Values from experiment

- Li2Si2O5 (298 K): standard entropy (lab-measured) 28.5 cal/(mol K)
- Na3Hg (298 K): standard entropy (lab-measured) 54 cal/(mol K)